| Compound | E_g (eV) |
|---|---|
| RhZr2 | 0 |
| TiRh3 | 0 |
| Sc3Rh | 0 |
| AsRh | 0 |
| NpRh2Sn | 0 |
| NbRh | 0 |